Table 5. Energy gap of some solids
Material	Eg (eV)
KTaO3 (perovskite)	3.57
ytterbia (Yb2O3)	4.9